Reported measurements

composition & method & resistivity [μΩ cm] \\
\hline
Cu0.854Zn0.146 (85 wt% Cu, 300 K) & experiment & 4.6 \\